Experimental results

Experiment gives Li0.99Sb5.67S9 a unit cell of a = 4.085 Å, b = 6.678 Å, c = 14.7 Å. Experiments find that Sc0.9Y0.1Ni2B2C (I4/mmm, 298 K) has a unit cell of a = 3.463 Å, c = 10.675 Å.